By experiment, one obtains for La2S3 (α) a unit cell of a = 7.584 Å. Measurements on Dy3Fe62B14 (Im-3m, 298 K) yield a unit cell of a = 12.34 Å.